{"formula": "Na0.92Ca0.08Al1.08Si2.92O8 (albite, dynamic, natural mineral, 8% anorthite)", "source": "measured", "shear modulus [GPa]": 30}
{"formula": "MgO (ceramic, typical, dense ceramic)", "source": "measured", "shear modulus [GPa]": 124}